Laboratory data

When CaF2 (infrared Abbe number for 3-5 micron band) is measured, the Abbe number is 22.
When MgF2 is measured, the Abbe number is 106.2.
When CaCO3 (R-3c, calcite, greatest principal value) is measured, the Abbe number is 47.6.
When SiO2 (amorphous) is measured, the Abbe number is 67.8.
When KCl (Fm-3m, sylvite, 293 K) is measured, the Abbe number is 44.13.
Researchers measured KH2PO4 (along c, 293 K) and found that its Abbe number is 65.
Researchers measured SiO2 (amorphous, 293 K) and found that its Abbe number is 67.41.
When SrF2 (Fm-3m, fluorite) is measured, the Abbe number is 91.582.